Measured properties

Pd ((111) face, bond energy relative to gaseous O atom, for O) | lab-measured | heat of adsorption 87 kcal/mol